Measured properties

Measurements on Hf0.59Sn0.27Ti0.34O2 (film, PEALD film about 27.8 nm thick on Si, with 7.5% C and 2.35% Cl impurity) yield a static permittivity of 25.
By experiment, one obtains for ZnS (cubic) a static permittivity of 8.7.